LuMo6Se8 has no bandgap: it is a metal. Mo4P3 has a bandgap of 0 eV. It is a metal.